Values from experiment

formula	thermal conductivity (measured) [W/(m K)]
Ti (1500 K)	24.6
Fe (1273 K)	29.5
Al2O3 (sapphire, along c, 311 K)	35
SrZrO3 (ceramic, 1273 K)	2.1
AlN (P63mc, ceramic, wurtzite, highest grade, 298 K)	270
Al2O3 (R-3c, corundum (ruby), ruby, about 0.05% Cr; 60-deg orientation, 373 K)	25
Co (P63/mmc, hexagonal close-packed (ε))	100
Ag0.855Cd0.145	100